Experimental results

| formula | thermal conductivity [W/(m K)], experimental |
|---|---|
| LiYF4 (Nd-doped laser crystal) | 6 |
| ZrSiO4 (I41/amd, zircon, 363 to 1773 K) | 3.46 |
| MgO (ceramic, 373 K) | 35 |
| Mg0.78Fe0.22SiO3 (polycrystal, bronzite, mineral aggregate, average over orientations, 298 K) | 4.16 |
| Dy2Zr2O7 (1073 K) | 1.34 |
| GaAs | 44.3 |
| BN (film, hexagonal, suspended, 11 layers, organic surface residue, in the basal plane, 300 K) | 360 |
| K2.5Bi8.5Se14 (total, undoped, 298 K) | 1.24 |
| LiYF4 (laser crystal, direction unclear) | 6 |
| BeAl2O4 (Pnma, chrysoberyl, alexandrite host, listed as undoped) | 28 |
| Ta (200 K) | 56.1 |
| Co (298 K) | 99.2 |
| KGd(WO4)2 (monoclinic, along b) | 3.8 |
| Si3N4 (ceramic, β, approximate; conventionally sintered from high-purity Si3N4 powder with sintering additives, saturation value at long sintering time) | 110 |
| Si (400 K) | 105.1 |
| Al2O3 (ceramic, alumina, 1500 K) | 5.4 |